CuAlGaO4
Bandgap: 1.87 eV

Sr2GeGa2S6O
Bandgap: 3.15 eV